Values from experiment

| formula | linear thermal expansion coefficient [10⁻⁶/K], measured |
|---|---|
| W (300 K) | 4.37 |
| Mg (polycrystal, 223 K) | 23.8 |
| La0.69Sr0.3MnO3 (oxygen content 3-delta) | 11.7 |
| Se (gray) | 37 |
| Cu (Fm-3m, A1, 273 to 374 K) | 16.2 |
| Al(OH)3 (gibbsite, along c) | 15.15 |
| Al (polycrystal, EC-0 conductor grade, annealed) | 23.6 |
| Na3.4Zr2Si2.4P0.6O12 (NaSICON, along c, 298 to 1273 K) | 15.71 |